Experiment gives AgSbTe2 (sample may contain second phase Ag2Te, 80 to 400 K) a thermal conductivity of 0.711 W/(m K).